Laboratory data

| compound | unit cell, lab-measured |
|---|---|
| TaS3 (orthorhombic, c axis along chains) | a = 36.804 Å, b = 15.177 Å, c = 3.34 Å |
| KCuF3 (tetragonal perovskite-type) | a = 4.14 Å, c = 3.926 Å |